Values from experiment

SiO2 (β-quartz) was studied experimentally, and its elastic constant C13 equals 32.8 GPa. As measured, Mg1.826Fe0.162SiO4 (olivine, 298 K) is found to have an elastic constant C13 of 71.5 GPa. As measured, H2O (ice, adiabatic, 257 K) is found to have an elastic constant C13 of 5.81 GPa. As measured, U (α, 298 K) is found to have an elastic constant C13 of 21.8 GPa. As measured, TiB2 (P6/mmm, hexagonal) is found to have an elastic constant C13 of 99 GPa. BaTiO3 (ceramic, poled ceramic, 3 along poling axis) was studied experimentally, and its elastic constant C13 equals 66 GPa. As measured, MgSiO3 (enstatite (orthorhombic pyroxene), 298 K) is found to have an elastic constant C13 of 54.1 GPa. As measured, Al2O3 (1800 K) is found to have an elastic constant C13 of 99.1 GPa. Al2SiO5 (andalusite) was studied experimentally, and its elastic constant C13 equals 116.2 GPa. As measured, MnF2 (200 K) is found to have an elastic constant C13 of 72.6 GPa. KAl3Si3O10(OH)2 (muscovite, 298 K) was studied experimentally, and its elastic constant C13 equals 24 GPa. Ag2SO4(NH3)4 (P-421c, 293 K) was studied experimentally, and its elastic constant C13 equals 18.3 GPa. As measured, In (bct, 300 K) is found to have an elastic constant C13 of 41.1 GPa. Er was studied experimentally, and its elastic constant C13 equals 22.6 GPa. NaFe3B3Al6Si6O27(OH)3F (schorl) was studied experimentally, and its elastic constant C13 equals 53 GPa. NH4H2PO4 was studied experimentally, and its elastic constant C13 equals 19.8 GPa.